Measured properties

Researchers measured PbS (film, direct, polycrystalline film, 300 K) and found that its band gap is 0.42 eV.
When CdS (direct, 0 K) is measured, the band gap is 2.58 eV.
Researchers measured CuI (F-43m, zincblende, exciton absorption series, 4 K) and found that its band gap is 3.12 eV.
Researchers measured SiC (hexagonal polytype, c = 15.117 A, 300 K) and found that its band gap is 3.0 eV.